| compound | Néel temperature [K], measured |
|---|---|
| LuMnO3 (hexagonal, Mn3+ moment ordering) | 91 |